Reported measurements

Experiment gives Ti (Im-3m, β (bcc), low-temperature range of non-Arrhenius data, for Cr, 1173 to 1523 K) an activation energy of diffusion of 35.3 kcal/mol.
Experiment gives Ge (for Fe, 1048 to 1203 K) an activation energy of diffusion of 24.8 kcal/mol.
Experiments find that Fe (α, for Fe, 973 to 1063 K) has an activation energy of diffusion of 60 kcal/mol.
Experiments find that Hf (high-temperature allotrope, for Hf) has an activation energy of diffusion of 38.7 kcal/mol.
Experiment gives Zr (Im-3m, polycrystal, β, second of two Arrhenius terms listed, for Mo, 1173 to 1908 K) an activation energy of diffusion of 68.55 kcal/mol.
Experiment gives Co0.51Al0.49 (Pm-3m, B2, for Co, 1273 to 1573 K) an activation energy of diffusion of 102 kcal/mol.
Experiments find that Ni (chemical diffusion, below 1 at.% Mg, for Mg, 1323 to 1573 K) has an activation energy of diffusion of 56 kcal/mol.
Experiment gives U (γ, chemical diffusion, for La, 1123 to 1363 K) an activation energy of diffusion of 55.7 kcal/mol.
Experiments find that C (graphite, for Th, along c, 2073 to 2473 K) has an activation energy of diffusion of 114.7 kcal/mol.
Experiment gives KAlSi3O8 (C2/m, orthoclase, 40Ar, spherical grain model, natural orthoclase, for Ar, 773 to 1073 K) an activation energy of diffusion of 43.8 kcal/mol.
Experiments find that Pd (for H) has an activation energy of diffusion of 5.45 kcal/mol.
Experiment gives Ni (1 at% Ti, for Ti) an activation energy of diffusion of 61.4 kcal/mol.
Experiments find that Zr (for D, 373 to 498 K) has an activation energy of diffusion of 11.4 kcal/mol.
Experiments find that PbSe (Fm-3m, rock-salt, for Sb, 923 to 1123 K) has an activation energy of diffusion of 46.2 kcal/mol.
Experiments find that Ti (Im-3m, β, for Ti, 1173 to 1853 K) has an activation energy of diffusion of 36.5 kcal/mol.
Experiment gives Ti (α, chemical diffusion, for H, 773 to 1097 K) an activation energy of diffusion of 12.38 kcal/mol.